Researchers measured Ni3Si (β3, monoclinic) and found that its density is 8.1 g/cm³.
Researchers measured NdCl3(H2O)6 and found that its density is 2.3 g/cm³.
Researchers measured MnWO4 (huebnerite, 298 K) and found that its density is 7.2 g/cm³.
Researchers measured Re (hexagonal, 298 K) and found that its density is 21 g/cm³.
When LiBH4 (orthorhombic) is measured, the density is 0.68 g/cm³.
When FeSiW2 (Pbam) is measured, the density is 14 g/cm³.
When Mg2Al4Si5O18 (cordierite) is measured, the density is 2.6 g/cm³.
Researchers measured MnS (Fm-3m, alabandite, printed as specific gravity) and found that its density is 4 g/cm³.
Researchers measured Lu (P63/mmc, hcp) and found that its density is 9.7 g/cm³.
When CsCeSiSe4 (orthorhombic, calculated from X-ray cell) is measured, the density is 4.7 g/cm³.
When GaAs is measured, the density is 5.3 g/cm³.
Researchers measured Mg5(CO3)4(OH)2(H2O)4 (P21/c, hydromagnesite) and found that its density is 2.3 g/cm³.